Laboratory data

As measured, Si ((100) face, p-type, with Pd2Si) is found to have a Schottky barrier for holes of 0.34 eV.

As measured, Si (p-type, with PtSi) is found to have a Schottky barrier for holes of 0.23 eV.

Si ((111) face, p-type, epitaxial type B NiSi2, with NiSi2) was studied experimentally, and its Schottky barrier for holes equals 0.34 eV.

GaAs (p-type, with Au) was studied experimentally, and its Schottky barrier for holes equals 0.42 eV.

As measured, Ge (amorphous, film, 10 A Au on thick amorphous Ge film, with Au) is found to have a Schottky barrier for holes of 0.26 eV.

Si ((111) face, p-type, not corrected for image-force lowering, with ErSi2) was studied experimentally, and its Schottky barrier for holes equals 0.74 eV.

As measured, Si (p-type, with CoSi) is found to have a Schottky barrier for holes of 0.38 eV.

Si (p-type, with MoSi2) was studied experimentally, and its Schottky barrier for holes equals 0.47 eV.